Researchers measured Mg2Al4Si5O18 (ceramic, cordierite, substrate ceramic, 298 to 573 K) and found that its linear thermal expansion coefficient is 2 10⁻⁶/K.
Researchers measured TiC (Fm-3m, NaCl type, 298 to 1773 K) and found that its linear thermal expansion coefficient is 8.15 10⁻⁶/K.
Researchers measured Mg2Si2O6 (protoenstatite, mean above 1087 °C, along c) and found that its linear thermal expansion coefficient is 23.9 10⁻⁶/K.
Researchers measured Ni (1000 K) and found that its linear thermal expansion coefficient is 18.2 10⁻⁶/K.